| composition | thermal conductivity [W/(m K)], lab-measured |
|---|---|
| Zn (373 K) | 111 |
| CdGeAs2 (alternative value 4.18) | 6.7 |
| SiO2 (quartz, natural mineral, along c, 366 K) | 9.3 |
| PbO (ceramic, bulk density 7.98 g/cm3, 366.5 K) | 2.2 |
| Sn (373 K) | 59 |
| Rh (polycrystal, 373.2 K) | 147 |
| SrCl2 (ceramic, hot-pressed, impure, corrected for 3 vol% TiO2 opacifier, 90 K) | 7.2 |
| HfC (cubic) | 22 |